- InP (acceptor, P site, for Ge): defect level above the valence band (experimental) 210 meV
- InSb (acceptor, for Zn, 4.5 K): defect level above the valence band (experimental) 9.9 meV
- GaN (acceptor, approximate activation energy, for Zn): defect level above the valence band (experimental) 370 meV
- Si (acceptor, In-X level, for In-C centre): defect level above the valence band (experimental) 111 meV